composition, source, defect level below the conduction band [eV]
"GaAs (film, substitutional Cr2+ acceptor state, approximate value, for Cr)", experimental, 0.75
"AlN (donor, for N vacancy)", experimental, 0.26